{"formula": "CsBr (Pm-3m, CsCl structure, 573 to 748 K)", "source": "measured", "activation energy of ionic conduction [eV]": 1.28}
{"formula": "(ZrO2)0.92(Yb2O3)0.08 (ceramic, cubic stabilised zirconia, for O)", "source": "measured", "activation energy of ionic conduction [eV]": 0.75}
{"formula": "Y0.10Mo0.05Er0.05Bi0.80O1.575 (Fm-3m, ceramic, cubic fluorite, high-temperature range, for O, 873 to 1073 K)", "source": "measured", "activation energy of ionic conduction [eV]": 0.466}
{"formula": "H3OClO4 (orthorhombic, for H)", "source": "measured", "activation energy of ionic conduction [eV]": 0.36}
{"formula": "Nd2GeO5 (low-temperature region, below bend at 950 K, for O)", "source": "measured", "activation energy of ionic conduction [eV]": 1.09}
{"formula": "NaCl (823 to 923 K)", "source": "measured", "activation energy of ionic conduction [eV]": 1.92}
{"formula": "Li1.2Hf1.8In0.2(PO4)3 (NASICON, for Li)", "source": "measured", "activation energy of ionic conduction [eV]": 0.44}
{"formula": "RbAg4I5 (polycrystal, from sigma T fit, 293 to 493 K)", "source": "measured", "activation energy of ionic conduction [eV]": 0.14}
{"formula": "LiHf2(PO4)3 (ceramic, NASICON-type, solid-state reaction, for Li)", "source": "measured", "activation energy of ionic conduction [eV]": 0.77}
{"formula": "Li2ZrO3 (for Li)", "source": "measured", "activation energy of ionic conduction [eV]": 0.91}
{"formula": "Li5BiO4 (amorphous, glass, for Li, 298 to 503 K)", "source": "measured", "activation energy of ionic conduction [eV]": 0.48}
{"formula": "AgI (β, from fit of sigma, along a, 293 to 363 K)", "source": "measured", "activation energy of ionic conduction [eV]": 0.4}
{"formula": "La0.9Sr0.1Ga0.8Ni0.2O3 (low oxygen partial pressure, total conductivity in the pressure-independent region, for O)", "source": "measured", "activation energy of ionic conduction [eV]": 0.77}
{"formula": "(HfO2)0.9(Y2O3)0.1 (cubic, low-temperature range, from rho = A exp(E/kT), for O)", "source": "measured", "activation energy of ionic conduction [eV]": 1.2}
{"formula": "KCl (intrinsic, 873 to 998 K)", "source": "measured", "activation energy of ionic conduction [eV]": 1.96}
{"formula": "La10(SiO4)6O3 (apatite, for O)", "source": "measured", "activation energy of ionic conduction [eV]": 0.69}
{"formula": "Li2SiO3 (amorphous, film, 80 nm PLD film on SiO2 glass, for Li)", "source": "measured", "activation energy of ionic conduction [eV]": 0.88}
{"formula": "Pb0.75Bi0.25F2.25 (for F)", "source": "measured", "activation energy of ionic conduction [eV]": 0.39}
{"formula": "Li2B4O7 (above 390 K, disordered lithium sublattice, for Li, along [001])", "source": "measured", "activation energy of ionic conduction [eV]": 0.36}
{"formula": "Zr0.85Y0.15O1.925 (for O)", "source": "measured", "activation energy of ionic conduction [eV]": 0.8}
{"formula": "Pb0.89Y0.11SnF4.11 (polycrystal, above the inflection at 435-475 K, from σT Arrhenius plot, for F)", "source": "measured", "activation energy of ionic conduction [eV]": 0.54}
{"formula": "Li7P2.9S10.85Mo0.01 (triclinic, for Li)", "source": "measured", "activation energy of ionic conduction [eV]": 0.235}
{"formula": "Li3PS4 (β, crystalline, synthesised in acetonitrile, for Li)", "source": "measured", "activation energy of ionic conduction [eV]": 0.36}
{"formula": "(ZrO2)0.9(Sc2O3)0.1 (fluorite, dopant percentage taken as mol%, for O)", "source": "measured", "activation energy of ionic conduction [eV]": 0.65}
{"formula": "(ZrO2)0.905(Y2O3)0.095 (cubic, from conductivity times T, oxygen vacancy conduction, high temperature, for O)", "source": "measured", "activation energy of ionic conduction [eV]": 0.83}
{"formula": "Sr8La2(PO4)4(SiO4)2F2 (ceramic, apatite, from Arrhenius plot of sigma*T, sintered 72-83% dense, for F)", "source": "measured", "activation energy of ionic conduction [eV]": 0.87}
{"formula": "Zr0.85Ca0.15O1.85 (cubic fluorite, for O, 973 to 1998 K)", "source": "measured", "activation energy of ionic conduction [eV]": 1.26}
{"formula": "BaCl2 (powder, pressed powder, 583 to 1033 K)", "source": "measured", "activation energy of ionic conduction [eV]": 0.43}
{"formula": "(H3O)UO2PO4(H2O)3 (ceramic, II, for H)", "source": "measured", "activation energy of ionic conduction [eV]": 0.7}
{"formula": "Li1.3Ti1.7Al0.3(PO4)2.9(VO4)0.1 (grain contribution, 55 h ball-milled material, for Li)", "source": "measured", "activation energy of ionic conduction [eV]": 0.3}
{"formula": "CaF2 (473 to 833 K)", "source": "measured", "activation energy of ionic conduction [eV]": 0.8}
{"formula": "Zr0.8Ca0.2O1.8 (Fm-3m, fluorite, 20 mol% CaO, for O)", "source": "measured", "activation energy of ionic conduction [eV]": 1.35}